Values from experiment

compound	unit cell (lab-measured)
Cu3PS4	c = 6.04 Å
SrLaGaO4	a = 3.84 Å
Fe2SiO4 (olivine, contains 3% MnO)	a = 4.822 Å, b = 10.483 Å, c = 6.095 Å
Ba2SrUO6 (cubic ordered perovskite, cubic or slightly distorted cubic)	a = 8.84 Å
BeCl2 (β (orthorhombic))	a = 16.08 Å, b = 14.48 Å, c = 10.1 Å
La0.95Sr0.05TiO3 (powder, orthorhombic perovskite, Pbnm, 298 K)	a = 5.585 Å, b = 5.576 Å, c = 7.887 Å
PbBi2Te2S2 (aleksite, trigonal)	a = 4.242 Å
Pd0.7Rh0.3Te2 (P-3m1, polycrystal, CdI2 type)	a = 4.008 Å, c = 5.174 Å
Pd3Sn2 (P63/mmc, stannopalladinite)	a = 4.382 Å, c = 5.658 Å
PuOBr (P4/nmm, PbFCl type)	a = 4.022 Å, c = 7.571 Å
TiGa (P4/mmm, L1_0 (AuCu type))	a = 3.967 Å
Mo2C (β, L'3)	a = 3 Å, c = 4.734 Å